Values from experiment

La by measurement -> Young's modulus 36.28 GPa
AlN (ceramic, 170 W/m/K grade substrate) by measurement -> Young's modulus 320 GPa